Q: What defect level above the valence band has been measured for CuInS2 (film, acceptor, p-type film, for Cu vacancy)?
A: 70 meV.

Task: give the experimental result for Ge (nonhydrogenic multiple acceptor, ionization energy, for Be).
Answer: defect level above the valence band 25 meV

Task: give the experimental result for GaN (P63mc, wurtzite, acceptor, Ga site, approximate, for Zn).
Answer: defect level above the valence band 340 meV

Q: What defect level above the valence band has been measured for GaP (1.3e+17 carriers per cm³, acceptor, thermal, compensating donors 4.1e16 cm-3, for C)?
A: 44 meV.

Task: give the experimental result for GaN (acceptor activation energy, for Mg).
Answer: defect level above the valence band 215 meV

Task: give the experimental result for Al0.15Ga0.85N (film, acceptor, activation energy in Mg-doped layer, for Mg).
Answer: defect level above the valence band 250 meV

Task: give the experimental result for GaP (acceptor, Ga site, low temperature, for Be).
Answer: defect level above the valence band 57 meV

Q: What defect level above the valence band has been measured for GaAs (acceptor, neutral ground state, bulk, for Mn)?
A: 113 meV.

Q: What defect level above the valence band has been measured for ZnSe (acceptor, ion-implanted, for N)?
A: 103 meV.

Q: What defect level above the valence band has been measured for Si (for Al)?
A: 68 meV.

Task: give the experimental result for Ge (singly ionized double acceptor, for Be).
Answer: defect level above the valence band 58 meV

Q: What defect level above the valence band has been measured for SiC (R3m, 15R, acceptor, hexagonal-like site, for Ga)?
A: 282 meV.

Q: What defect level above the valence band has been measured for Ge (double acceptor, Bi doped, irradiated, for divacancy-donor complex)?
A: 160 meV.

Task: give the experimental result for GaN (film, acceptor, for Mg).
Answer: defect level above the valence band 173 meV

Task: give the experimental result for Hg0.784Cd0.216Te (film, acceptor, MOCVD sample, for Hg vacancy).
Answer: defect level above the valence band 12 meV

Task: give the experimental result for GaAs (hole trap HB1, hole emission activation energy, LPE, for Cr).
Answer: defect level above the valence band 780 meV

Task: give the experimental result for ZnS (acceptor, for Cu).
Answer: defect level above the valence band 1250 meV

Task: give the experimental result for Ga0.47In0.53As (acceptor, for C).
Answer: defect level above the valence band 13 meV

Q: What defect level above the valence band has been measured for GaAs (acceptor, ground state 1S3/2, low temperature, epitaxial layers, for Ge)?
A: 40 meV.

Q: What defect level above the valence band has been measured for SiC (P63mc, 6H, acceptor, h-site, for Al, 4 K)?
A: 239 meV.

Task: give the experimental result for Ga0.47In0.53As (film, acceptor, for Zn, 2 K).
Answer: defect level above the valence band 22 meV

Task: give the experimental result for SiC (4H, acceptor, shallowest reported, for B).
Answer: defect level above the valence band 285 meV

Task: give the experimental result for GaAs (acceptor on As site, for Si).
Answer: defect level above the valence band 34 meV

Q: What defect level above the valence band has been measured for GaN (acceptor, ion-implanted, for Mg)?
A: 170 meV.